In the laboratory, Gd(NO3)3(H2O)6 (triclinic) shows a standard entropy of 577 J/(mol K).
In the laboratory, P4O10 (298 K) shows a standard entropy of 231 J/(mol K).
According to lab measurements, MgI2 (298 K) has a standard entropy of 130.11 J/(mol K).
According to lab measurements, SnBr4 (298 K) has a standard entropy of 264.43 J/(mol K).